Laboratory data

Bi2O3 (δ, 923 to 1098 K) was studied experimentally, and its linear thermal expansion coefficient equals 24 10⁻⁶/K.

Si (500 K) was studied experimentally, and its linear thermal expansion coefficient equals 3.59 10⁻⁶/K.

HoB12 (113 to 693 K) was studied experimentally, and its linear thermal expansion coefficient equals 3 10⁻⁶/K.

As measured, CoCr2O4 (spinel, 1073 K) is found to have a linear thermal expansion coefficient of 7.2 10⁻⁶/K.

Mo (Im-3m, bcc, 1273 K) was studied experimentally, and its linear thermal expansion coefficient equals 5.5 10⁻⁶/K.

As measured, Be (mean, mostly over 0-100 C) is found to have a linear thermal expansion coefficient of 12 10⁻⁶/K.

Yb (β, along a, 298 K) was studied experimentally, and its linear thermal expansion coefficient equals 26.3 10⁻⁶/K.

As measured, Al2O3 (ceramic, about 99.6% pure alumina substrate, 298 to 673 K) is found to have a linear thermal expansion coefficient of 7.4 10⁻⁶/K.

CaCO3 (calcite, along c, 273 to 373 K) was studied experimentally, and its linear thermal expansion coefficient equals 26 10⁻⁶/K.

As measured, Pu (γ, orthorhombic, along c, 483 to 583 K) is found to have a linear thermal expansion coefficient of 84 10⁻⁶/K.

As measured, Au (mean coefficient up to T, 373 K) is found to have a linear thermal expansion coefficient of 13.9 10⁻⁶/K.

SiO2 (amorphous, mean coefficient, 273 to 373 K) was studied experimentally, and its linear thermal expansion coefficient equals 0.5 10⁻⁶/K.

As measured, BeO (mean over range, 273 to 1273 K) is found to have a linear thermal expansion coefficient of 9 10⁻⁶/K.

AlSb (F-43m, zincblende) was studied experimentally, and its linear thermal expansion coefficient equals 3.8 10⁻⁶/K.

As measured, Ag0.906Mn0.094 (well-annealed alloy, 600 K) is found to have a linear thermal expansion coefficient of 23 10⁻⁶/K.

As measured, Yb2O3 (293 K) is found to have a linear thermal expansion coefficient of 6.1 10⁻⁶/K.

As measured, Pt (linear term of fitted expansion polynomial, at 0 C, 273 K) is found to have a linear thermal expansion coefficient of 8.988 10⁻⁶/K.

ZrSiO4 (I41/amd, zircon, natural mineral sand, 293 to 873 K) was studied experimentally, and its linear thermal expansion coefficient equals 4.1 10⁻⁶/K.

Cu0.903Zn0.097 (Fm-3m, α (fcc), 273 to 573 K) was studied experimentally, and its linear thermal expansion coefficient equals 18.2 10⁻⁶/K.

SrLaGaO4 was studied experimentally, and its linear thermal expansion coefficient equals 10 10⁻⁶/K.

BaB2O4 (β, along a) was studied experimentally, and its linear thermal expansion coefficient equals 3 10⁻⁶/K.

Al2O3 (corundum, 293 to 1273 K) was studied experimentally, and its linear thermal expansion coefficient equals 8.6 10⁻⁶/K.

(LaAlO3)0.3(Sr2AlTaO6)0.7 was studied experimentally, and its linear thermal expansion coefficient equals 8 10⁻⁶/K.

As measured, SiO2 (amorphous, vitreous silica, 8 K) is found to have a linear thermal expansion coefficient of -0.143 10⁻⁶/K.